composition & method & linear thermal expansion coefficient [10⁻⁶/K] \\
\hline
HfN (fcc) & experiment & 6.9 \\